| formula | zone-centre TO phonon [cm⁻¹], measured |
|---|---|
| GaSb (F-43m, zincblende, 298 K) | 227 |
| CaO (Fm-3m, NaCl type) | 286 |
| PbSe (300 K) | 44 |
| ZnS | 286 |
| RbBr (Fm-3m, film, NaCl structure, 90 K) | 93.3 |
| Mg0.47Zn0.53O (film, cubic, higher-frequency, stronger of two TO modes) | 436 |
| RbF | 154 |
| NH4Cl (solid) | 174 |
| TlCl (Pm-3m, CsCl type) | 63 |
| PbTe | 32 |
| KF | 192 |
| SiC (infrared Lorentz oscillator parameter) | 790 |
| Ge (300 K) | 300 |
| C (diamond, 300 K) | 1330 |
| RbBr (film, 298 K) | 87.5 |
| CuCl (ZnS structure) | 141 |